Reported measurements

[experimental] KLaO2 (R-3m, α-NaFeO2 type): density = 4.72 g/cm³
[experimental] Ti3SiC2: density = 4.51 g/cm³
[experimental] Tl6Si2Te6 (triclinic, X-ray density from lattice parameters): density = 7.37 g/cm³
[experimental] TlSeVO5 (Pna21, calculated from X-ray cell): density = 5.616 g/cm³
[experimental] Th(NO3)4(H2O)5: density = 2.787 g/cm³
[experimental] Ag3AsS3 (R3c, proustite, 293 K): density = 5.635 g/cm³
[experimental] Mg3(BO3)2 (kotoite, natural mineral): density = 3.1 g/cm³
[experimental] Sn2.3Pb0.7Bi2Se6 (orthorhombic, calculated from X-ray cell): density = 7.048 g/cm³
[experimental] Ca3Al2Si3O12 (garnet (grossularite), specific gravity, natural mineral): density = 3.5 g/cm³
[experimental] MnSO4(H2O)4 (P21/c, monoclinic, 288 K): density = 2.261 g/cm³
[experimental] MgAl2O4 (Fd-3m, spinel, natural spinel, 298 K): density = 3.576 g/cm³
[experimental] P (white phosphorus): density = 1.83 g/cm³